Measured properties

Researchers measured Pt and found that its shear modulus is 62.7 GPa. When KMgF3 (perovskite) is measured, the shear modulus is 47 GPa. Researchers measured ZnO (film, effective C44 of textured film, density 12% below crystal) and found that its shear modulus is 33 GPa. When (Mg0.92Fe0.072)2SiO4 (olivine, Hill average of single-crystal constants, 298 K) is measured, the shear modulus is 79.08 GPa. When CaCO3 (aragonite) is measured, the shear modulus is 39 GPa. When SrTiO3 (Pm-3m, perovskite, Hill average of single-crystal elastic constants, 298 K) is measured, the shear modulus is 116.78 GPa. Researchers measured MgAl2O4 (1000 K) and found that its shear modulus is 99.8 GPa. Researchers measured ZrSiO4 (metamict zircon, metamict, Hill average of single-crystal constants, 298 K) and found that its shear modulus is 75.64 GPa.